Reported measurements

Experiments find that DyCrO4 (I41/a, powder, scheelite, 80 K) has a unit cell of a = 5.017 Å, c = 11.308 Å.

Experiment gives Fe2O3 (P41212, maghemite (γ), tetragonal defect spinel) a unit cell of a = 8.338 Å, c = 25.014 Å.

Experiments find that Y4Ir7Ge6 (Im-3m, U4Re7Si6 type) has a unit cell of a = 8.324 Å.

Experiment gives NdCrO3 (orthorhombic) a unit cell of a = 5.425 Å, b = 5.478 Å, c = 7.694 Å.

Experiments find that BaS2O6(H2O)2 has a unit cell of a = 12.538 Å, b = 6.658 Å, c = 9.2 Å.

Experiment gives Fe(NH3)6Br2 (Fm-3m, K2PtCl6 type (J1_1)) a unit cell of a = 10.49 Å.

Experiments find that KAlSi2O6 (I41/a, leucite, tetragonal, approximate) has a unit cell of a = 13.1 Å, c = 13.8 Å.

Experiment gives Ni2B (I4/mcm, CuAl2 type (C16)) a unit cell of a = 4.99 Å, c = 4.245 Å.

Experiment gives SnAs (Fm-3m, rock salt) a unit cell of a = 5.7 Å.

Experiment gives ErBa2Cu3O7 (nominal O7) a unit cell of c = 11.659 Å.

Experiments find that Mn(OH)2 (P-3m1, pyrochroite) has a unit cell of a = 3.315 Å, c = 4.74 Å.

Experiments find that AgLuS2 (cubic) has a unit cell of a = 5.497 Å.

Experiment gives Pb (bulk, 298 K) a unit cell of a = 4.95 Å.

Experiments find that MnSeO3(H2O)2 (monoclinic) has a unit cell of a = 6.65 Å, b = 6.55 Å, c = 10.93 Å.

Experiment gives Ni5.45GeTe2 (tetragonal) a unit cell of a = 3.688 Å.

Experiment gives KCaPO4 (hexagonal) a unit cell of a = 10.62 Å, c = 5.862 Å.